compound, source, unit cell
"MnVO3 (ilmenite type (MnVO3 I), triclinic cell, Z = 2)", experimental, "a = 5.072 Å, b = 5.55 Å, c = 5.023 Å"
Tl2GeS3 (triclinic), experimental, b = 6.84 Å
"FePt (tetragonal, primitive tetragonal cell)", experimental, "a = 2.72 Å, c = 3.72 Å"
Fe2SiO4 (fayalite), experimental, b = 4.81 Å